LaI2 (I4/mmm, MoSi2 type) | lab-measured | melting point 830 °C
(NH2OH)2H2SO4 (melt decomposes) | lab-measured | melting point 170 °C
Cl2 (solid) | lab-measured | melting point -100 °C
FeSO4(H2O)7 | lab-measured | melting point 64 °C
Fe2Cl6(H2O)7 (congruent, hydrate in the salt-water system) | lab-measured | melting point 32.5 °C
ThV2O7 (incongruent, melts with decomposition) | lab-measured | melting point 1070 °C
Na2K (incongruent) | lab-measured | melting point 6.9 °C
NaDyF4 (incongruent) | lab-measured | melting point 820 °C
Ni2Al3 | lab-measured | melting point 1133 °C
Se2S6 | lab-measured | melting point 122 °C
Cd(ClO4)2(H2O)6 | lab-measured | melting point 129.4 °C
NaNbO3 | lab-measured | melting point 1420 °C
Na2B4O7 | lab-measured | melting point 742 °C
KOH | lab-measured | melting point 403 °C
TaC (fcc metal lattice) | lab-measured | melting point 3983 °C
Na2GeS3 (congruent) | lab-measured | melting point 643 °C
Mg2SnO4 (approximate) | lab-measured | melting point 1950 °C
Na3Sc(SO4)3 (incongruent) | lab-measured | melting point 887 °C
Th (β bcc) | lab-measured | melting point 1755 °C
K2FeCl4 (β, incongruent) | lab-measured | melting point 374 °C
Te (hexagonal-rhombohedral) | lab-measured | melting point 450 °C
Pd0.692Pt0.213Au0.095 | lab-measured | melting point 1500 °C
MoSi2 (approximate) | lab-measured | melting point 2030 °C
SmCrO3 (perovskite, congruent) | lab-measured | melting point 2300 °C
NiSi2 | lab-measured | melting point 993 °C
CaSO4 | lab-measured | melting point 1465 °C
FeBr3(H2O)6 | lab-measured | melting point 21 °C
Sr (β) | lab-measured | melting point 768 °C
ErCl3 | lab-measured | melting point 775 °C
UO2 | lab-measured | melting point 2825 °C
Gd2SiO5 (Ce-doped scintillator) | lab-measured | melting point 1900 °C
RbZnF3 | lab-measured | melting point 740 °C